Experimental results

TbH2.08 by measurement -> magnetic order antiferromagnetic
CeIrSi3 (BaNiSn3 type) by measurement -> magnetic order antiferromagnetic